Experiments find that UMn2Ge2 (I4/mmm, ThCr2Si2 type, Mn sublattice order) has a Curie temperature of 380 K.
Experiments find that GdAl1.55Ni0.45 has a Curie temperature of 68 K.
Experiments find that Tb (P63/mmc, hcp, bulk value) has a Curie temperature of 220 K.
Experiment gives ErTiO3 (polycrystal) a Curie temperature of 39 K.
Experiments find that La0.7Ca0.1MnO3 (orthorhombic perovskite, at 500 Oe) has a Curie temperature of 180 K.
Experiment gives Ni0.974Cr0.026 a Curie temperature of 518 K.
Experiment gives MnSb (P63/mmc, NiAs type) a Curie temperature of 537 K.
Experiment gives La0.75Sr0.25MnO3 (perovskite) a Curie temperature of 348 K.
Experiment gives Ni41Co9Mn31.5Ga18.5 (martensite) a Curie temperature of 263 K.
Experiments find that NiFe2O4 (ferrimagnetic) has a Curie temperature of 858 K.
Experiments find that NiZrF6(H2O)6 (trigonal, NiSnCl6(H2O)6 type) has a Curie temperature of 0.164 K.
Experiment gives RuSr2GdCu2O8 (ordering of Ru moments) a Curie temperature of 135 K.
Experiment gives Pr0.7Ca0.3MnO3 a Curie temperature of 119 K.
Experiments find that MnFe0.82Co0.13P0.51Si0.45B0.04 (from heating curve in 1 T, first-order transition) has a Curie temperature of 272 K.
Experiments find that Fe0.48Co0.52Si has a Curie temperature of 48 K.
Experiments find that Er (P63/mmc, hcp, transition from sinusoidal to ferromagnetic spiral) has a Curie temperature of 20 K.
Experiment gives Gd7Pd3 (P63mc, Th7Fe3 type) a Curie temperature of 323 K.
Experiments find that Mn0.5Li0.5Fe2O3.5F0.5 (approximate) has a Curie temperature of 703 K.
Experiment gives Fe74Co6B20 (amorphous) a Curie temperature of 730 K.
Experiments find that Fe2O3 (α, weak ferromagnet above Morin transition) has a Curie temperature of 950 K.
Experiments find that Nd0.8Sr0.2MnO3 has a Curie temperature of 155 K.
Experiment gives UAsS (P4/nmm, ZrSiS type) a Curie temperature of 124 K.
Experiment gives Mn1.02Co0.98Ge (first-order magnetostructural transition, in 0.1 T) a Curie temperature of 338 K.
Experiment gives La0.1Sr0.9RuO3 a Curie temperature of 133 K.
Experiments find that Rh2MnAl (B2, approximate) has a Curie temperature of 95 K.
Experiments find that CeSi1.7 has a Curie temperature of 10.9 K.
Experiment gives VFe2Se4 a Curie temperature of 155 K.
Experiments find that Er0.85Th0.15 (P63/mmc, hcp, to c-axis ferromagnet) has a Curie temperature of 46 K.
Experiment gives Fe3Ge (ε1 (cubic), approximate) a Curie temperature of 760 K.
Experiment gives ErAl2 (Fd-3m, C15) a Curie temperature of 14.5 K.
Experiments find that CoAl0.3Fe1.7O4 (Fd-3m, powder, spinel, ferrimagnetic Néel temperature) has a Curie temperature of 725 K.
Experiments find that Cd0.96Cu0.04Cr2Se4 (in 0.9 kOe field, extrapolated from steepest part of magnetization curve) has a Curie temperature of 136.6 K.